Measured properties

Task: give the experimental result for LiIO3 (P6322, hexagonal).
Answer: unit cell a = 5.48 Å, c = 5.172 Å

Task: give the experimental result for Ba3RuTi2O9 (P63/mmc, hexagonal BaTiO3 type).
Answer: unit cell a = 5.74 Å, c = 14.1 Å

Task: give the experimental result for AlP (F-43m, film, zinc blende, epitaxial on GaP, 298 K).
Answer: unit cell a = 5.463 Å

Task: give the experimental result for NdFe10Mo2 (I4/mmm, ThMn12 type).
Answer: unit cell a = 8.611 Å, c = 4.802 Å

Q: What unit cell has been measured for Ti2CdC (MAX phase)?
A: a = 3.1 Å, c = 14.41 Å.

Task: give the experimental result for Pb(Mn0.02Nb0.04Zr0.4888Ti0.4512)O3 (film, perovskite, tetragonal cell assumed, near morphotropic boundary, on SrRuO3/Pt/Ti/SiO2/Si).
Answer: unit cell a = 4.066 Å, c = 4.067 Å

Q: What unit cell has been measured for BAs (cubic)?
A: a = 4.778 Å.

Q: What unit cell has been measured for HfSi2 (C49)?
A: a = 3.69 Å, b = 14.46 Å, c = 3.64 Å.